Reported measurements

Ti2AlN (MAX phase) by measurement -> unit cell a = 2.98 Å, c = 13.61 Å
BN (hexagonal (layered)) by measurement -> unit cell a = 2.504 Å, c = 6.661 Å
Tl0.5Pb0.5Sr2Ca2Cu3O9 (P4/mmm) by measurement -> unit cell a = 3.808 Å, c = 15.232 Å
W5Ge3 (I4/mcm, W5Si3 type, synthesised at high pressure) by measurement -> unit cell a = 9.81 Å, c = 4.92 Å
Mn3O4 (I41/amd, hausmannite (α, tetragonal distorted spinel), 298 K) by measurement -> unit cell c = 9.456 Å
UP2O7 (powder, α, cubic) by measurement -> unit cell a = 8.606 Å
CsGaHP3O10 (monoclinic, second of two monoclinic modifications) by measurement -> unit cell a = 9.061 Å, b = 8.71 Å, c = 6.22 Å
FeNb2O6 (columbite) by measurement -> unit cell a = 14.245 Å, b = 5.728 Å, c = 5.042 Å
FeSb3 (Im-3, film, skutterudite, 298 K) by measurement -> unit cell a = 9.238 Å
Pr2(WO4)3 (monoclinic) by measurement -> unit cell a = 11.56 Å, b = 11.64 Å, c = 7.77 Å
CdS (hexagonal) by measurement -> unit cell a = 4.139 Å, c = 6.705 Å
H0.9MoO3 by measurement -> unit cell a = 3.796 Å, b = 14.531 Å, c = 3.863 Å
Al80Pd10Fe10 (decagonal quasicrystal, period along the tenfold axis) by measurement -> unit cell c = 16 Å
NH4HSO4 (paraelectric monoclinic, above -3 C) by measurement -> unit cell a = 14.51 Å, b = 4.54 Å, c = 14.9 Å
CsCaLaTiNb2O10 (P4/mmm, Dion-Jacobson) by measurement -> unit cell a = 3.896 Å, c = 15.235 Å
Pb4Sb6S13 (robinsonite) by measurement -> unit cell a = 16.519 Å, b = 17.641 Å, c = 3.971 Å
Mg7Si2O14H6 (P63, phase A) by measurement -> unit cell a = 7.86 Å, c = 9.573 Å
Tm3Co11B4 (P6/mmm, Ce3Co11B4 type, 298 K) by measurement -> unit cell a = 5.004 Å
MgCaAl(PO4)2(OH)(H2O)4 (overite, orthorhombic) by measurement -> unit cell a = 14.723 Å
EuCdGeSe4 (orthorhombic) by measurement -> unit cell a = 10.752 Å, b = 10.627 Å
ClF3 (S II) by measurement -> unit cell a = 8.825 Å, b = 6.09 Å, c = 4.52 Å
Rh2Sb (anti-PbCl2 type) by measurement -> unit cell a = 5.721 Å, b = 4.171 Å, c = 7.928 Å
SrY2S4 (orthorhombic) by measurement -> unit cell a = 11.97 Å, b = 14.34 Å, c = 3.99 Å
CrNi3 (cubic) by measurement -> unit cell a = 3.552 Å
Ca2Al2SiO2(OH)10(H2O)2.25 (R-3m, strätlingite) by measurement -> unit cell a = 5.745 Å, c = 37.77 Å
MnSe (F-43m, β, zinc blende, 298 K) by measurement -> unit cell a = 5.902 Å
Fe (Fm-3m, γ, fcc, precipitates from copper, effectively unconstrained, 298 K) by measurement -> unit cell a = 3.588 Å
NaSr2CrF8 by measurement -> unit cell a = 7.739 Å, b = 6.276 Å, c = 14.827 Å
Er4Ni13C4 by measurement -> unit cell a = 11.975 Å, b = 11.694 Å, c = 3.856 Å
Dy (P63/mmc, hcp, 293 K) by measurement -> unit cell c = 5.654 Å
K13.6Na13.1Ba73.3Nb173.3O519.9 (tetragonal tungsten bronze) by measurement -> unit cell a = 12.508 Å, c = 4.012 Å
TeO2 (α (paratellurite)) by measurement -> unit cell a = 4.79 Å